formula, source, bond length [Å]
"CuCl2(H2O)2 (bond to water oxygen, for Cu-O)", lab-measured, 1.9
"Na3AsS3 (P213, for As-S)", lab-measured, 2.2
"RbI (for Rb-I, 298 K)", lab-measured, 3.7
Gd2Cl2C2 (for C-C), lab-measured, 1.4
"VF2 (rutile type, other two of the six M-X bonds, for V-F)", lab-measured, 2.1
"KCuF3 (I4/mcm, tetragonal distorted perovskite, short bond of Jahn-Teller distorted octahedron, for Cu-F)", lab-measured, 1.9
"RbGe2In0.5As3.5 (Ge(2)-As(1), for Ge-As)", lab-measured, 2.5
"Pu2S3 (I-43d, Th3P4 type, for Pu-S)", lab-measured, 2.9